Reported measurements

Q: What thermal conductivity has been measured for Cu (373 K)?
A: 393 W/(m K).

Task: give the experimental result for SrO (ceramic, 298 K).
Answer: thermal conductivity 10 W/(m K)

Q: What thermal conductivity has been measured for AlN (from diffusivity, least squares fit)?
A: 209.2 W/(m K).

Task: give the experimental result for ThO2 (sample density 9110 kg/m3, not fully dense, 2000 K).
Answer: thermal conductivity 2.5 W/(m K)

Q: What thermal conductivity has been measured for BeO (1200 K)?
A: 32.9 W/(m K).

Task: give the experimental result for SiC (ceramic, pressureless sintered, <1% foreign phase, 295 K).
Answer: thermal conductivity 90 W/(m K)

Task: give the experimental result for MnSi1.73 (total, higher manganese silicide, uncertainty 20%, 298 K).
Answer: thermal conductivity 4.18 W/(m K)

Task: give the experimental result for BN (ceramic, perpendicular to pressing direction, 2.08 g/cm3, contains 6% B2O3, 973 K).
Answer: thermal conductivity 31.6 W/(m K)

Task: give the experimental result for CaYAlO4 (I4/mmm, K2NiF4 type, Yb-doped laser crystal).
Answer: thermal conductivity 3.6 W/(m K)

Task: give the experimental result for Al2O3 (ceramic, 99.5% purity, bulk density 3.9 g/cm3).
Answer: thermal conductivity 36 W/(m K)

Task: give the experimental result for Ge0.88Mn0.12Te (polycrystal, 4.5e+21 carriers per cm³, rhombohedral, lattice part, 298 K).
Answer: thermal conductivity 1.7 W/(m K)

Task: give the experimental result for Ba8Ga16Sn30 (clathrate-VIII, n-type, 298 K).
Answer: thermal conductivity 0.7 W/(m K)

Task: give the experimental result for VSi2 (hexagonal).
Answer: thermal conductivity 25 W/(m K)

Q: What thermal conductivity has been measured for SiO2 (quartz, along a, 366 K)?
A: 5.02 W/(m K).

Q: What thermal conductivity has been measured for Ta3Al?
A: 8.83 W/(m K).

Q: What thermal conductivity has been measured for C (monolayer, graphene, supported on SiO2 substrate)?
A: 600 W/(m K).

Q: What thermal conductivity has been measured for Cr (Im-3m, bcc, 699 K)?
A: 76 W/(m K).

Task: give the experimental result for Bi (373 K).
Answer: thermal conductivity 6.86 W/(m K)

Task: give the experimental result for ZrSiO4 (zircon, natural mineral, along c, 422 K).
Answer: thermal conductivity 4.07 W/(m K)

Task: give the experimental result for Zn (113 K).
Answer: thermal conductivity 116 W/(m K)

Q: What thermal conductivity has been measured for B (473 K)?
A: 18.3 W/(m K).

Q: What thermal conductivity has been measured for AlN (ceramic, pressureless sintered, purity above 99.8%, 300 K)?
A: 260 W/(m K).

Q: What thermal conductivity has been measured for Ag (800 K)?
A: 396 W/(m K).

Q: What thermal conductivity has been measured for Ge (n-type doped, bare substrate, 320 K)?
A: 56.7 W/(m K).